Reported measurements

Q: What thermal conductivity has been measured for K (331 K)?
A: 90.8 W/(m K).

Q: What thermal conductivity has been measured for TiB (ceramic, nanostructured, hot-pressed)?
A: 19.5 W/(m K).

Q: What thermal conductivity has been measured for Mo (bcc, 273 to 373 K)?
A: 137 W/(m K).

Q: What thermal conductivity has been measured for SnTe (Fm-3m, halite, 300 K)?
A: 9.1 W/(m K).

Q: What thermal conductivity has been measured for Mg3Sb2 (lattice part, p-type, approximate, 723 K)?
A: 0.8 W/(m K).

Task: give the experimental result for Bi2Te3 (polycrystal, total, n-type, sample 1, 300 K).
Answer: thermal conductivity 1.23 W/(m K)

Q: What thermal conductivity has been measured for Si3N4 (ceramic, commercial hot-pressed ceramic)?
A: 29 W/(m K).

Q: What thermal conductivity has been measured for AlN (film, cross-plane, 167 nm layer in multilayer on Si, reduced by size effect, 300 K)?
A: 130 W/(m K).

Q: What thermal conductivity has been measured for Ti3SiC2 (1300 K)?
A: 33 W/(m K).

Task: give the experimental result for ZrN (cubic, 293 K).
Answer: thermal conductivity 20.52 W/(m K)

Q: What thermal conductivity has been measured for Cu (welding data)?
A: 384 W/(m K).

Task: give the experimental result for Pb (smoothed fit to data, 600 K).
Answer: thermal conductivity 31.438 W/(m K)